Reported measurements

When BeO (rounded to nearest 100 °C) is measured, the melting point is 2500 °C. Researchers measured Ti (commercial purity, approximate) and found that its melting point is 1670 °C. Researchers measured Tl2S3 and found that its melting point is 310 °C. Researchers measured Pb0.37Tl0.63 (γ) and found that its melting point is 379 °C.